Experimental results

Q: What band gap has been measured for C (Fd-3m, diamond, approximate value)?
A: 5.4 eV.

Q: What band gap has been measured for MgO (bulk)?
A: 7.8 eV.

Q: What band gap has been measured for Mg2Si (approximate value)?
A: 0.8 eV.

Q: What band gap has been measured for Al2O3 (amorphous, film, grown by ALD, photoconductivity threshold)?
A: 6.1 eV.